Experimental results

| compound | linear thermal expansion coefficient [10⁻⁶/K], experimental |
|---|---|
| ZrW1.5Mo0.5O8 (film, annealed polycrystalline film, average value, 298 to 873 K) | -7.7 |
| TaSi2 (hexagonal) | 9.5 |
| Na2RbC60 (powder, monoclinic polymer, along b, 200 to 270 K) | 17.9 |
| TaB2 (along c, 1000 to 2300 K) | 8.4 |